Reported measurements

Si | experimental | linear thermal expansion coefficient 3.1 10⁻⁶/K
ZrW2O8 (Pa-3, β) | experimental | linear thermal expansion coefficient -4.9 10⁻⁶/K
AgBr | experimental | linear thermal expansion coefficient 35 10⁻⁶/K
Cd (hexagonal, along a) | experimental | linear thermal expansion coefficient 18.5 10⁻⁶/K
Ti3SiC2 | experimental | linear thermal expansion coefficient 9.2 10⁻⁶/K
PrBa0.8Ca0.2CoCuO5 (P4/mmm, tetragonal double perovskite, mean; oxygen content 5+delta, includes lattice oxygen loss on heating, 298 to 1173 K) | experimental | linear thermal expansion coefficient 16.1 10⁻⁶/K
Si3N4 (293 to 1273 K) | experimental | linear thermal expansion coefficient 2.46 10⁻⁶/K
Al (polycrystal, 99.992% Al, wrought, 293 to 373 K) | experimental | linear thermal expansion coefficient 23.5 10⁻⁶/K
UN (298 to 773 K) | experimental | linear thermal expansion coefficient 8 10⁻⁶/K
Cu0.656Zn0.344 (brass, 65/35 by weight, 293 K) | experimental | linear thermal expansion coefficient 19 10⁻⁶/K
KMg2Al5Si4O18 (polycrystal, cordierite, hexagonal cell, crystallised from glass at 950 C, 2 h, 295 to 1073 K) | experimental | linear thermal expansion coefficient 2.06 10⁻⁶/K
MgSiO3 (perovskite, along b, 77 to 298 K) | experimental | linear thermal expansion coefficient 0 10⁻⁶/K
Ni (mean linear, 273 to 373 K) | experimental | linear thermal expansion coefficient 13.3 10⁻⁶/K
LiNbO3 (R3c, congruent composition, along a, 300 K) | experimental | linear thermal expansion coefficient 14.1 10⁻⁶/K
Fe (fcc, 1400 K) | experimental | linear thermal expansion coefficient 23.3 10⁻⁶/K
CaC2 (cubic) | experimental | linear thermal expansion coefficient 10.1 10⁻⁶/K
La0.6Sr0.4CoO3 (oxygen content 3-delta) | experimental | linear thermal expansion coefficient 23 10⁻⁶/K
Zr (hexagonal, 273 to 373 K) | experimental | linear thermal expansion coefficient 5.8 10⁻⁶/K
Mg (P63/mmc, hcp, 293 to 373 K) | experimental | linear thermal expansion coefficient 25.6 10⁻⁶/K
AlN (ceramic, 300 K) | experimental | linear thermal expansion coefficient 3.8 10⁻⁶/K
AlN (P63mc, ceramic, wurtzite, hot-pressed, 300 to 473 K) | experimental | linear thermal expansion coefficient 4.03 10⁻⁶/K
Pu (Fddd, γ, orthorhombic, mean of the three principal coefficients, 483 to 583 K) | experimental | linear thermal expansion coefficient 34 10⁻⁶/K
In0.998Pb0.002 (along c, 250 K) | experimental | linear thermal expansion coefficient 1.7 10⁻⁶/K
Ta (Im-3m, bcc) | experimental | linear thermal expansion coefficient 6 10⁻⁶/K